Experimental results

compound, source, superconducting temperature [K]
"Mo0.45Tc0.55 (Pm-3n, β, Cr3Si type)", experimental, 14
La1.85Sr0.15CuO4 (T phase), experimental, 38
ZrTe3, experimental, 2
"Bi2Sr2CaCu2O8 (ceramic, Bi2212, onset, hot-deformed at 895 C, not annealed)", experimental, 94
"Al2NNb3 (P4132, A13)", experimental, 1.3
"Ti0.975Fe0.025 (α^m (martensitic, hexagonal), quenched, transition centre, width 0.6 K, partial superconducting fraction)", experimental, 3.5
"Sr2RuO4 (optimum value, high-purity crystal)", experimental, 1.5
"Ti0.92Mo0.05Al0.03 (as-quenched, modal temperature of calorimetric transition)", experimental, 2.838
YB4Ru4 (B4LuRu4 type), experimental, 1.4
Ir, experimental, 0.098
"Nd1.845Ce0.155CuO4.02 (ceramic, zero resistance, annealed 15 h in argon)", experimental, 12
YBa2Cu3O6.6 (approximate plateau value for oxygen content 6.5 to 6.7), experimental, 60
"SNBr0.4 (bromine-intercalated (SN)x, approximate)", experimental, 0.36
"TaNbHfZrTi (bcc, arc melted, nominal composition)", experimental, 7.12
YBa2Cu3O6.516 (ceramic), experimental, 57.7
"C (film, 1.9e+21 carriers per cm³, diamond, B-doped, 8.4e21 B/cm3 by SIMS, (111) homoepitaxial)", experimental, 7